By experiment, one obtains for GaN (hexagonal) an elastic constant C11 of 390 GPa.